Laboratory data

composition & method & static permittivity \\
\hline
CdSe (hexagonal (6mm), clamped, in the basal plane) & experiment & 9.33 \\
Na2HAsO4(H2O)12 (monoclinic, first principal value) & experiment & 7.26 \\
NiSO4(H2O)6 (along c, 298 K) & experiment & 6.8 \\
BeO (ceramic, 99.5% pure substrate, density 2.88 g/cm3, at 1 MHz, 298 K) & experiment & 6 \\
SiC (cubic, from infrared data, 298 K) & experiment & 9.72 \\
LiNbO3 (along a) & experiment & 75 \\
Sr0.6Ba0.4Nb2O6 (ceramic, approximate typical value, depends on preparation) & experiment & 607 \\
Ba4SrNb4O15 (ceramic, microwave frequency) & experiment & 48 \\
SiO2 (film, MFI zeolite (pure-silica), calcined, in situ grown b-oriented microporous film, along b) & experiment & 2.7 \\
BaTiO3 (ceramic, perovskite, tetragonal, free (constant stress), poled, along perpendicular to poling) & experiment & 1450 \\
Ba0.4La4Ti3.4O13.2 (ceramic, at microwave frequencies) & experiment & 45 \\
Al2O3 (R-3c, sapphire, along c) & experiment & 11.54 \\
(Pb0.85Nd0.10)(Ti0.99Mn0.01)O3 (ceramic, perovskite, poled, constant stress, along poling axis, 298 K) & experiment & 252 \\
Li2SO4(H2O) (0° Y-cut, along b) & experiment & 10.3 \\
Pb0.5Ca0.5(Fe0.5Nb0.5)0.99Zr0.01O3 (ceramic, at 3.7 GHz) & experiment & 86.3 \\
NaBrO3 (constant stress, at 1 kHz, along a, 298 K) & experiment & 5.7 \\
AsF3 (solid, below -6 C) & experiment & 5.7 \\
ZnS (unclamped, component 11, at 10 kHz, 77 K) & experiment & 8.14 \\
ZrSiO4 (zircon, 298 K) & experiment & 8.8 \\
MgF2 (at 0.1-40 MHz, along c) & experiment & 4.87 \\
Ni(NH4)2(SO4)2(H2O)6 (along c) & experiment & 5.08 \\
LiNbO3 (R3c, clamped, congruent composition, along c) & experiment & 29 \\
HfO2 & experiment & 23.4 \\
Y2O3 & experiment & 11.8 \\
CaSO4 & experiment & 5.66 \\
Al2O3 (film, solution-processed AlxOy, 15 nm thick, annealed at 350 C) & experiment & 7 \\
ZnO (P63mc, wurtzite) & experiment & 8.65 \\
PbNb2O6 (eps33, constant stress, along c, 298 K) & experiment & 180 \\
PbTiO3 (at 1 kHz, 298 K) & experiment & 270 \\
Al2O3 (amorphous) & experiment & 7.5 \\
BaTiO3 (ceramic, commercial cobalt-doped, poled, typical datasheet value) & experiment & 1100 \\
La(Zn0.5Ti0.5)O3 (ceramic, perovskite, at microwave frequencies, sol-gel powder sintered at 1350 C) & experiment & 30 \\